| Compound | $E_g$ (eV) |
|---|---|
| magnesium telluride (MgTe) | 3.5 |
| magnesium silicon phosphide | 2.03 |